Laboratory data

According to lab measurements, Cr0.67Al0.33N (Fm-3m, film, B1 NaCl type, sputtered 600 nm film on Si(100), nanocrystalline) has a Young's modulus of 233.5 GPa. In the laboratory, Ta4HfC5 (ceramic, hot-pressed, 6.6% porosity) shows a Young's modulus of 459 GPa. According to lab measurements, Si5.8Al0.2O0.2N7.8 (ceramic, β-sialon, sintered with Y2O3 additive, about 98% dense, 298 K) has a Young's modulus of 313 GPa. According to lab measurements, TaB2 has a Young's modulus of 550 GPa. According to lab measurements, CsNiF3 (P63/mmc, hexagonal, measured at 1-4 kHz, along c, 4 K) has a Young's modulus of 31 GPa. According to lab measurements, Nb (293 K) has a Young's modulus of 104.6 GPa. According to lab measurements, Ba8Au6Ge40 (298 K) has a Young's modulus of 70 GPa. According to lab measurements, MoS2 (monolayer, suspended monolayer, 0.65 nm thick, in the basal plane) has a Young's modulus of 270 GPa. According to lab measurements, SiC (ceramic, 298 K) has a Young's modulus of 450 GPa. In the laboratory, Y2O3 (ceramic) shows a Young's modulus of 171.91 GPa. In the laboratory, Hf0.2Ta0.2Ti0.2W0.2Zr0.2C (fcc lattice) shows a Young's modulus of 473 GPa. In the laboratory, HfC (cubic) shows a Young's modulus of 410 GPa. In the laboratory, Cu (bulk material) shows a Young's modulus of 117 GPa. In the laboratory, MoSi2 (tetragonal) shows a Young's modulus of 407 GPa. According to lab measurements, Fe (polycrystal, α, minimum over directions in textured polycrystal, 298 K) has a Young's modulus of 196 GPa. According to lab measurements, Ag (fcc) has a Young's modulus of 75 GPa. In the laboratory, CdTe (F-43m, (100) face, zincblende, along [011]) shows a Young's modulus of 40 GPa. In the laboratory, Cu (electrolytic tough pitch, commercial purity, 298 K) shows a Young's modulus of 115 GPa. According to lab measurements, SiC (ceramic, hot pressed) has a Young's modulus of 400 GPa. In the laboratory, NiAl (Pm-3m, B2) shows a Young's modulus of 230 GPa. According to lab measurements, Mg (773 K) has a Young's modulus of 35 GPa. In the laboratory, Cu (polycrystal, 99.98% Cu, 75 K) shows a Young's modulus of 117 GPa. According to lab measurements, Cu (polycrystal, annealed) has a Young's modulus of 120 GPa. In the laboratory, Al2O3 (Dupont fibre) shows a Young's modulus of 380 GPa. According to lab measurements, Pb (Fm-3m, fcc, 293 K) has a Young's modulus of 14 GPa. According to lab measurements, B4.3C (ceramic, 1023 K) has a Young's modulus of 415 GPa. According to lab measurements, Al2O3 (whisker, 1-10 um diameter) has a Young's modulus of 490 GPa. In the laboratory, Zr (hcp) shows a Young's modulus of 98 GPa. According to lab measurements, Cu (hard drawn) has a Young's modulus of 120 GPa. According to lab measurements, TiC (sample density 4.5 g/cm3, 293 K) has a Young's modulus of 350 GPa. According to lab measurements, Al (293 K) has a Young's modulus of 69 GPa. In the laboratory, Fe (polycrystal, 298 K) shows a Young's modulus of 193 GPa.